Experimental results

[measured] NaF (villiaumite): bulk modulus = 45.9 GPa
[measured] W (isotropic average from single-crystal elastic constants, 473 K): bulk modulus = 307.3 GPa
[measured] Fe (from single-crystal elastic constants, 298 K): bulk modulus = 168.7 GPa
[measured] HfB2 (derived from measured Young's and shear moduli; common value for TiB2, ZrB2 and HfB2, 298 K): bulk modulus = 210 GPa
[measured] CaF2: bulk modulus = 82.74 GPa
[measured] TiO2 (P42/mnm, rutile): bulk modulus = 215 GPa
[measured] SnO2 (cassiterite, isothermal): bulk modulus = 200 GPa
[measured] U (Cmcm, polycrystal, α): bulk modulus = 110.9 GPa
[measured] NaAlSi3O8 (albite): bulk modulus = 58 GPa
[measured] SiC: bulk modulus = 211 GPa
[measured] Li (isothermal): bulk modulus = 11.6 GPa
[measured] Cu (polycrystal, rolled, approximate, 298 K): bulk modulus = 140 GPa
[measured] GaSb (cubic, 298 K): bulk modulus = 56.35 GPa
[measured] Cs2S: bulk modulus = 6.7 GPa
[measured] LaNbO4: bulk modulus = 111 GPa
[measured] BaTiO3 (tetragonal, Reuss value from single-crystal elastic constants, 298 K): bulk modulus = 162.8 GPa
[measured] BaF2 (PbCl2 type): bulk modulus = 79 GPa
[measured] KI (low-temperature value, taken as 0 K): bulk modulus = 12.7 GPa
[measured] YBa2Cu3O6 (powder, tetragonal): bulk modulus = 125 GPa
[measured] (Mg1.66Fe0.24Ca0.02Al0.08)(Si1.94Al0.06)O6 (Pbca, orthopyroxene): bulk modulus = 115 GPa
[measured] CaF2 (from single-crystal elastic constants, 298 K): bulk modulus = 84.1 GPa
[measured] Fe (P63/mmc, ϵ (hcp), equation-of-state fit extrapolated to zero pressure, where hcp phase is unstable): bulk modulus = 165 GPa
[measured] Al2SiO5 (Pnma, sillimanite, with K' = 5.0): bulk modulus = 164 GPa
[measured] KI (adiabatic, from single-crystal elastic constants, 298 K): bulk modulus = 11.6 GPa